Laboratory data

composition, source, linear thermal expansion coefficient [10⁻⁶/K]
"KZr2(PO4)3 (mean linear, anisotropic compound, 73 to 1773 K)", experimental, -0.29
CaF2 (fluorite), experimental, 18.9
"Pt (polycrystal, 99.8% purity, 293 K)", experimental, 8.82
"SiO2 (amorphous, vitreous silica, 500 K)", experimental, 0.56